Values from experiment

Experiment gives BaZn0.97Fe6.03O11 (Y-type hexaferrite) a Curie temperature of 102 °C.

Experiment gives MnFe2O4 (spinel) a Curie temperature of 290 °C.

Experiment gives Ni3Fe a Curie temperature of 611 °C.

Experiments find that Ni50.7Mn26.1Ga23.1 has a Curie temperature of 104 °C.

Experiment gives Ni0.879Pd0.121 a Curie temperature of 330 °C.

Experiment gives Ni0.995Mn0.005 (polycrystal) a Curie temperature of 344 °C.

Experiment gives Co0.936Mo0.064 (γ, 10 wt% Mo solid solution) a Curie temperature of 700 °C.

Experiment gives Mn0.455Zn0.495Fe2.05O4 (ceramic) a Curie temperature of 110 °C.

Experiment gives Fe40Ni40B20 (amorphous) a Curie temperature of 390 °C.

Experiments find that Mn53Al45C2 (P4/mmm, τ, L1_0, melt-spun and annealed ribbon) has a Curie temperature of 258 °C.

Experiments find that Fe7S8 (4C monoclinic pyrrhotite) has a Curie temperature of 325 °C.

Experiments find that Fe3O4 (inverse spinel) has a Curie temperature of 585 °C.

Experiments find that Fe1.5Ti0.5O3 (corundum structure, approximate value) has a Curie temperature of 200 °C.

Experiment gives Li0.8Fe1.6Ti0.6O4 (ceramic, spinel) a Curie temperature of 388 °C.

Experiments find that Fe0.764Al0.236 has a Curie temperature of 500 °C.

Experiment gives Co a Curie temperature of 1140 °C.

Experiments find that Mg1.3Fe1.4Sn0.3O4 (Fd-3m, spinel, quenched from 900 C) has a Curie temperature of 47 °C.

Experiment gives Mg0.75Zn0.1Mn0.45Fe1.7O4 (ceramic) a Curie temperature of 260 °C.

Experiments find that Fe (99.95% purified iron) has a Curie temperature of 770 °C.

Experiment gives Sm2Fe17C2.2 a Curie temperature of 395 °C.

Experiment gives Fe (α, bcc) a Curie temperature of 768 °C.

Experiment gives Ni a Curie temperature of 372 °C.

Experiment gives Fe81.6Ga18.4 (polycrystal) a Curie temperature of 670 °C.

Experiments find that Fe4N has a Curie temperature of 480 °C.